Experimental results

## Si (positive-vacancy component, scales with p/ni, for Al)
Measured results
activation energy of diffusion: 4.2 eV

## Si (intrinsic doping, inert ambient, for B, 1113 to 1523 K)
Measured results
activation energy of diffusion: 3.9 eV